YbCl2 (298 K) by measurement -> formation enthalpy -800 kJ/mol
KHF2 (I4/mcm, tetragonal, 298 K) by measurement -> formation enthalpy -920.1 kJ/mol
Ni3Sn2 (298 K) by measurement -> formation enthalpy -157 kJ/mol
GaP by measurement -> formation enthalpy -101 kJ/mol
NaAlSiO4 (nepheline, 298 K) by measurement -> formation enthalpy -2105.4 kJ/mol
CrSi2 (298 K) by measurement -> formation enthalpy -80 kJ/mol
Fe2O3 (trigonal) by measurement -> formation enthalpy -824 kJ/mol
CuBr2(NH3)6 by measurement -> formation enthalpy -795 kJ/mol